Researchers measured CuFe2S3 (at 546 nm, cubanite, approximate, in air, minimum over crystal orientations) and found that its reflectance is 35 %. When Ge (at 619.9 nm) is measured, the reflectance is 49.5 %. Researchers measured PbTeCl2 (at 580 nm, kolarite, R2, maximum) and found that its reflectance is 29.2 %. Researchers measured KCl (at 52000 nm, sylvite, residual-ray band) and found that its reflectance is 39.9 %. Researchers measured Rh (polycrystal, at 1000 nm, fcc, polished) and found that its reflectance is 82.9 %. When PtS (at 589 nm, cooperite, natural, 1.5 wt% Pd, 0.8 wt% Ni, in the basal plane) is measured, the reflectance is 37.55 %. Researchers measured Pt (at 248 nm, mainly polished surfaces, 298 K) and found that its reflectance is 46 %. When PbS (at 589 nm, galena) is measured, the reflectance is 41.9 %. Researchers measured Au (film, at 650 nm, coated plane mirror, directional-hemispherical) and found that its reflectance is 96 %. When Ni (at 2000 nm) is measured, the reflectance is 84.5 %. Researchers measured Si (at 248 nm) and found that its reflectance is 66 %. Researchers measured Ag2SnFeS4 (at 640 nm, hocartite, in the basal plane) and found that its reflectance is 23.8 %.